According to lab measurements, Tl (polycrystal, bcc, for Au, 513 to 573 K) has an activation energy of diffusion of 6 kcal/mol. According to lab measurements, SiO2 (amorphous, fused silica, Ilmenau silica glass, homogeneous region, for Na, 1473 to 1673 K) has an activation energy of diffusion of 3.57 kcal/mol. In the laboratory, Ni (for C) shows an activation energy of diffusion of 35.7 kcal/mol. In the laboratory, Ce (polycrystal, δ, for Ce, 992 to 1044 K) shows an activation energy of diffusion of 21.5 kcal/mol.